Experimental results

| formula | refractive index, lab-measured |
|---|---|
| (UO2)6(OH)10(SO4)(H2O)12 (at 589 nm, uranopilite, middle principal value) | 1.624 |
| PbSO4 (at 404.7 nm, anglesite, least principal value, 291 K) | 1.9243 |